Measured properties

By experiment, one obtains for GdCo12B6 (R-3m, SrNi12B6 type) a Curie temperature of 163 K. By experiment, one obtains for TbMn1.6Fe0.4 (Fd-3m, polycrystal, C15 Laves, approximate, Tb-Tb ordering) a Curie temperature of 120 K. By experiment, one obtains for La0.75Ca0.25MnO3 (orthorhombic) a Curie temperature of 240 K. By experiment, one obtains for Bi2NiMnO6 (double perovskite) a Curie temperature of 140 K.